{"formula": "RuSr2EuCu2O8 (polycrystal, onset, at resistivity maximum)", "source": "experimental", "superconducting temperature [K]": 34}
{"formula": "Nb3Ge (Pm-3n, A15, tunneling and heat capacity sample)", "source": "experimental", "superconducting temperature [K]": 20.3}
{"formula": "EuFe2(As0.85P0.15)2", "source": "experimental", "superconducting temperature [K]": 25}
{"formula": "V3Ga", "source": "experimental", "superconducting temperature [K]": 14.6}
{"formula": "ErNi1.9Co0.1B2C", "source": "experimental", "superconducting temperature [K]": 3}
{"formula": "Tl1.1Ba2Ca0.9Cu2.1O7.1 (P4/mmm, tetragonal Tl-1212)", "source": "experimental", "superconducting temperature [K]": 80}
{"formula": "ThIrSi (tetragonal)", "source": "experimental", "superconducting temperature [K]": 6.5}
{"formula": "NbN (Fm-3m, film, cubic B1, 4 nm thick epitaxial film on M-plane sapphire, approximate)", "source": "experimental", "superconducting temperature [K]": 13}
{"formula": "Bi2Sr2CaCu2O8 (Bi2212, maximum reported)", "source": "experimental", "superconducting temperature [K]": 90}
{"formula": "NbN (Fm-3m, NaCl structure)", "source": "experimental", "superconducting temperature [K]": 16.8}
{"formula": "Fe3Re2 (P42/mnm, D8_b)", "source": "experimental", "superconducting temperature [K]": 6.55}
{"formula": "Y0.9Pr0.1Ba2Cu3O6.64 (ceramic, orthorhombic, onset)", "source": "experimental", "superconducting temperature [K]": 82.8}
{"formula": "YRuB2 (orthorhombic LuRuB2 type)", "source": "experimental", "superconducting temperature [K]": 7.8}
{"formula": "Bi2Sr2CaCu2O8 (film, Bi-2212, ultrathin film, 4 half-unit-cells thick, on Bi-2201 buffer)", "source": "experimental", "superconducting temperature [K]": 60}
{"formula": "MgB2 (P6/mmm, enhanced by internal strain)", "source": "experimental", "superconducting temperature [K]": 41.8}
{"formula": "ErRh4B4 (upper critical temperature, reentrant superconductor)", "source": "experimental", "superconducting temperature [K]": 8.7}
{"formula": "YBaSrCu3O7", "source": "experimental", "superconducting temperature [K]": 84}
{"formula": "BHf (cubic)", "source": "experimental", "superconducting temperature [K]": 3.1}
{"formula": "DyBa2Cu3O6.9 (polycrystal, orthorhombic YBa2Cu3O7-d type, approximate, oxygen deficiency about 0.1)", "source": "experimental", "superconducting temperature [K]": 92}
{"formula": "TaC1.00 (Fm-3m, B1 (NaCl))", "source": "experimental", "superconducting temperature [K]": 10.5}
{"formula": "GdBa2Cu3O7 (film, fully oxygenated O7-δ, 500 nm film on LaAlO3, broad 7 K transition)", "source": "experimental", "superconducting temperature [K]": 91.1}
{"formula": "YBa2Cu2.7Al0.3O6.99 (tetragonal 1-2-3, onset)", "source": "experimental", "superconducting temperature [K]": 73}
{"formula": "Nb (plastically deformed, 7% thickness reduction)", "source": "experimental", "superconducting temperature [K]": 9.255}
{"formula": "LaPtGe", "source": "experimental", "superconducting temperature [K]": 3.4}
{"formula": "NbN", "source": "experimental", "superconducting temperature [K]": 18}
{"formula": "Mo28Re28Ru35Pd4Pt5C30 (fcc)", "source": "experimental", "superconducting temperature [K]": 2.46}
{"formula": "Th2C3", "source": "experimental", "superconducting temperature [K]": 4.1}
{"formula": "V3Si (Pm-3n, Cr3Si type, with 0.49 wt.% O and 0.009 wt.% H impurities)", "source": "experimental", "superconducting temperature [K]": 14.9}
{"formula": "FeSe (P4/nmm, tetragonal PbO-type, approximate value, bulk)", "source": "experimental", "superconducting temperature [K]": 8}
{"formula": "Mo6Se7I (Chevrel phase, rhombohedral)", "source": "experimental", "superconducting temperature [K]": 7.6}
{"formula": "HgBa2Ca2Cu3O8 (Hg-1223, approximate, typical value)", "source": "experimental", "superconducting temperature [K]": 135}
{"formula": "Cr (film, epitaxial 50 nm film on MgO, zero resistance; bulk Cr not superconducting)", "source": "experimental", "superconducting temperature [K]": 3.2}